MgSiO3 (clinoenstatite, 298.15 K) | experimental | standard entropy 67 J/(mol K)
CuBiS2 (298 K) | experimental | standard entropy 156 J/(mol K)